Laboratory data

formula	density (experimental) [g/cm³]
Ag2Pb3Si2S8 (cubic, calculated from X-ray cell, 80 K)	5.619